{"formula": "Co2SnO4 (Fd-3m, spinel)", "source": "lab-measured", "unit cell": "a = 8.644 Å"}
{"formula": "Ta (bcc)", "source": "lab-measured", "unit cell": "a = 3.296 Å"}
{"formula": "Cu2O (cubic)", "source": "lab-measured", "unit cell": "a = 4.269 Å"}
{"formula": "In3Sn (A6)", "source": "lab-measured", "unit cell": "a = 3.456 Å, c = 4.391 Å"}
{"formula": "Zn2GeO4 (powder, Mn-doped, sputtering target)", "source": "lab-measured", "unit cell": "a = 14.236 Å, c = 9.528 Å"}
{"formula": "Al21Fe3Si5 (cubic)", "source": "lab-measured", "unit cell": "a = 12.52 Å"}
{"formula": "SrCd4.67Zn1.04 (P-62m, hP468)", "source": "lab-measured", "unit cell": "a = 27.755 Å, c = 15.755 Å"}
{"formula": "TbMn2Si2 (I4/mmm, powder, ThCr2Si2 type)", "source": "lab-measured", "unit cell": "a = 3.93 Å, c = 10.468 Å"}
{"formula": "Ti0.96Al0.02Ga0.02 (α (hcp), annealed at 1270 C for 3 h)", "source": "lab-measured", "unit cell": "a = 2.941 Å, c = 4.685 Å"}
{"formula": "Y5Ba8Cu13O28 (oxygen content 28-δ)", "source": "lab-measured", "unit cell": "a = 3.819 Å, b = 3.897 Å, c = 50.461 Å"}
{"formula": "Pb0.96La0.04Zr0.48Ti0.52O3 (ceramic, tetragonal perovskite, doped 0.5 at% Gd2O3)", "source": "lab-measured", "unit cell": "a = 4.063 Å, c = 4.159 Å"}
{"formula": "CaF2 (cubic)", "source": "lab-measured", "unit cell": "a = 5.464 Å"}